Laboratory data

- Ag2Te (β, cubic): electron mobility (measured) 1100 cm²/(V s)
- AgBr (Hall and drift mobilities equal, 298 K): electron mobility (measured) 60 cm²/(V s)
- SrTiO3 (n-type, donor-doped, approximate value): electron mobility (measured) 6 cm²/(V s)
- InP (F-43m, zincblende, 298 K): electron mobility (measured) 6460 cm²/(V s)
- NbO2 (low-temperature phase (distorted rutile), polaron, in the basal plane, drift, 435 K): electron mobility (measured) 0.079 cm²/(V s)
- Si (1.2e+16 carriers per cm³, minority carriers, p-type Czochralski, compensated with B and P; carrier density is of holes): electron mobility (measured) 792 cm²/(V s)
- InAs (n-type doped, Hall constant -100 cm3/As, 298 K): electron mobility (measured) 24000 cm²/(V s)
- GaAs (undoped, semi-insulating, boron 5e17 cm-3, LEC): electron mobility (measured) 4670 cm²/(V s)
- SiC (F-43m, 3C, 300 K): electron mobility (measured) 750 cm²/(V s)
- InAs0.98Sb0.02 (3.2e+16 carriers per cm³, 300 K): electron mobility (measured) 25000 cm²/(V s)
- SnO2 (film, 2.4e+20 carriers per cm³, Sb-doped, 500 nm film on SiO2-coated glass, Hall): electron mobility (measured) 5.6 cm²/(V s)
- Si (pure, from power-law fit at 300 K, 300 K): electron mobility (measured) 1360 cm²/(V s)
- Si (cubic, 298 K): electron mobility (measured) 1500 cm²/(V s)
- Hg0.786Cd0.214Te (9.7e+13 carriers per cm³, n-type sample, bulk electrons separated from interface electrons, Hall, 100 K): electron mobility (measured) 120000 cm²/(V s)
- GaAs (light doping, 1e14 cm-3, 298 K): electron mobility (measured) 8000 cm²/(V s)
- ZnSe (film, 1.5e+18 carriers per cm³, n-type, Cl-doped, grown by atomic layer epitaxy, Hall): electron mobility (measured) 480 cm²/(V s)
- Xe (solid, zero-field limit, solid xenon, drift): electron mobility (measured) 4500 cm²/(V s)
- CdTe (intrinsic, nominal value, 298 K): electron mobility (measured) 1050 cm²/(V s)
- In0.53Ga0.47As (film, undoped LPE layer on InP, Hall, 300 K): electron mobility (measured) 10200 cm²/(V s)
- InN (film, 1.7e+21 carriers per cm³, unintentionally doped, on sapphire, Hall): electron mobility (measured) 9.5 cm²/(V s)
- GaN (film, unintentionally doped n-type, MBE-grown with Bi surfactant, Bi source 350 C, Hall): electron mobility (measured) 73 cm²/(V s)
- InP (film, 3.7e+14 carriers per cm³, n-type, compensation Na/Nd 0.05, 77 K): electron mobility (measured) 133000 cm²/(V s)
- GaAs (approximate value): electron mobility (measured) 7000 cm²/(V s)
- Ga0.83In0.17Sb (polycrystal, 2.8e+17 carriers per cm³, 300 K): electron mobility (measured) 9700 cm²/(V s)
- GaN (P63mc, film, 5e+16 carriers per cm³, wurtzite, undoped n-type, on sapphire with AlN buffer, Hall, 77 K): electron mobility (measured) 500 cm²/(V s)
- ZnO (film, 6.7e+20 carriers per cm³, Al-doped, n-type, Hall): electron mobility (measured) 11 cm²/(V s)
- HgTe (maximum value, 77 K): electron mobility (measured) 120000 cm²/(V s)
- In0.72Ga0.28As0.60P0.40 (film, 2.3e+18 carriers per cm³, Ge-doped n-type LPE layer, nominal composition, Hall, 77 K): electron mobility (measured) 1340 cm²/(V s)
- CdSe (intrinsic, low impurity concentration, 300 K): electron mobility (measured) 800 cm²/(V s)
- GaSe (hexagonal, 300 K): electron mobility (measured) 60 cm²/(V s)
- In0.53Ga0.47As (pure material): electron mobility (measured) 13000 cm²/(V s)
- Ge (highest experimental value, Hall, 300 K): electron mobility (measured) 3600 cm²/(V s)